Experimental results

- GeO2 (hexagonal, quartz type, in the basal plane): refractive index (experimental) 1.695
- PbWO4 (at 589 nm, stolzite, greatest principal value): refractive index (experimental) 2.27
- AlF3 (at 589 nm, greatest principal value): refractive index (experimental) 1.377
- KAlSi2O6 (at 589 nm, low leucite, greatest principal value): refractive index (experimental) 1.509
- CaMoO4 (I41/a, at 667 nm, powellite, artificial, in the basal plane): refractive index (experimental) 1.959
- Al2O3 (at 302.15 nm, sapphire): refractive index (experimental) 1.8135
- Al2(SO4)2(OH)2(H2O)9 (at 589 nm, lapparentite, middle principal value): refractive index (experimental) 1.47
- Si3N4 (amorphous, film, LPCVD, 4-8 at% H): refractive index (experimental) 2.01